Experiment gives ZnS (zincblende) an electronic permittivity of 5.
Experiment gives LiNbO3 (at 500 nm, square of index near 500 nm, not long-wavelength limit, in the basal plane) an electronic permittivity of 5.24.
Experiment gives CuBr (optical dielectric constant) an electronic permittivity of 4.4.
Experiment gives ZnO (hexagonal, in the basal plane) an electronic permittivity of 3.95.
Experiments find that LiI (square of refractive index, labelled sodium D line) has an electronic permittivity of 3.82.
Experiments find that RbI (Fm-3m, NaCl structure, 290 K) has an electronic permittivity of 2.58.
Experiments find that ZnSe (80 K) has an electronic permittivity of 5.5.
Experiments find that BP (F-43m, zincblende) has an electronic permittivity of 8.6.
Experiments find that PbTe (5.6e+16 carriers per cm³, p-type, 300 K) has an electronic permittivity of 34.2.
Experiments find that CdS (P63mc, wurtzite, 298 K) has an electronic permittivity of 5.2.
Experiments find that ZnSe (300 K) has an electronic permittivity of 6.3.
Experiments find that Ge (300 K) has an electronic permittivity of 16.2.
Experiment gives GaN (P63mc, wurtzite, along c, 300 K) an electronic permittivity of 5.35.
Experiment gives ZnSe an electronic permittivity of 5.4.
Experiments find that MgO (film, quasi-amorphous film, 85-95 nm, on Al) has an electronic permittivity of 2.95.
Experiments find that ZnSnP2 (I-42d, chalcopyrite, 300 K) has an electronic permittivity of 8.08.